Reported measurements

## Zr (P63/mmc, hcp)
Experimental results
Young's modulus: 93.9 GPa

## Al2O3 (ceramic, 99.7% pure, grain size 4 um)
Experimental results
Young's modulus: 410 GPa

## Ba0.95Ca0.05TiO3 (ceramic, composition converted from 97:3 by mass)
Experimental results
Young's modulus: 122 GPa

## ZnO
Experimental results
Young's modulus: 123 GPa